Reported measurements

## W (isothermal, 298 K)
Experimental results
elastic constant C44: 151 GPa

## GaSb (cubic, 298 K)
Experimental results
elastic constant C44: 43 GPa

## CuZn (adiabatic, 298 K)
Experimental results
elastic constant C44: 82 GPa

## Mg1.8Fe0.2SiO4 (olivine, isothermal, 298 K)
Experimental results
elastic constant C44: 64 GPa

## UO2 (Fm-3m, fluorite, 298 K)
Experimental results
elastic constant C44: 62 GPa

## Cu (Fm-3m, fcc, adiabatic, 298 K)
Experimental results
elastic constant C44: 76 GPa

## Ti (hexagonal, 298 K)
Experimental results
elastic constant C44: 47 GPa

## LiF (293 K)
Experimental results
elastic constant C44: 63 GPa